Measured properties

BaTiO3 (298 K) was studied experimentally, and its heat capacity equals 97.69 J/(mol K).
As measured, MnCO3 (rhodochrosite, 298 K) is found to have a heat capacity of 81.5 J/(mol K).
As measured, Ag (approximate value, temperature nominal, 273 K) is found to have a heat capacity of 24.8 J/(mol K).
Na2HPO4(H2O)12 (solid) was studied experimentally, and its heat capacity equals 554 J/(mol K).
Bi was studied experimentally, and its heat capacity equals 25.58 J/(mol K).
BaF2 (Fm-3m, fluorite, 298 K) was studied experimentally, and its heat capacity equals 71.21 J/(mol K).
CdSiO3 was studied experimentally, and its heat capacity equals 88.6 J/(mol K).
As measured, Si3N4 (ceramic, 293 K) is found to have a heat capacity of 84 J/(mol K).
S (amorphous, mean over 0-53 C, insoluble amorphous S, 273 to 326 K) was studied experimentally, and its heat capacity equals 25.52 J/(mol K).
As measured, MgCO3 (R-3c, magnesite, 298.15 K) is found to have a heat capacity of 76.09 J/(mol K).
SnPt (298.15 K) was studied experimentally, and its heat capacity equals 50.2 J/(mol K).
FeS2 (298 K) was studied experimentally, and its heat capacity equals 62.17 J/(mol K).
As measured, Be is found to have a heat capacity of 16.01 J/(mol K).
TaN (298.15 K) was studied experimentally, and its heat capacity equals 41.87 J/(mol K).
Sb2S3 (298 K) was studied experimentally, and its heat capacity equals 120.1 J/(mol K).
Fe (mean over 0-100 C, 273 to 373 K) was studied experimentally, and its heat capacity equals 25.2 J/(mol K).